Reported measurements

compound & method & monoclinic angle β [°] \\
\hline
Al2Si2O5(OH)4 (dickite, approximate) & experiment & 97 \\